| composition | heat capacity [J/(mol K)], experimental |
|---|---|
| As (mean value, about room temperature to 100 C) | 25.4 |
| Ag (half-hard temper) | 25.2 |
| Mg3Al2Si3O12 (pyrope garnet, 300 K) | 325.5 |
| Pb | 26.7 |
| C (diamond, mean over 273-298 K, 273 to 298 K) | 6.072 |
| Cd (mean over range, 273 to 373 K) | 25.8 |
| SiO2 (300 K) | 44.7 |
| NaBH4 (I) | 86.6 |